In the laboratory, Fe (298 K) shows a pressure derivative of the bulk modulus of 5.9.

According to lab measurements, NaCl (Fm-3m, rock salt, adiabatic modulus, 300 K) has a pressure derivative of the bulk modulus of 5.27.

In the laboratory, Al2SiO5 shows a pressure derivative of the bulk modulus of 5.6.

According to lab measurements, GeO2 (quartz type) has a pressure derivative of the bulk modulus of 6.8.

According to lab measurements, Au (298 K) has a pressure derivative of the bulk modulus of 6.1.

According to lab measurements, Al has a pressure derivative of the bulk modulus of 3.95.

In the laboratory, NaCl (Fm-3m, rock-salt) shows a pressure derivative of the bulk modulus of 5.13.

In the laboratory, (Mg0.91Fe0.09)2SiO4 (Fd-3m, ringwoodite, isothermal, thermal-pressure fit, bulk modulus fixed at 187 GPa) shows a pressure derivative of the bulk modulus of 4.3.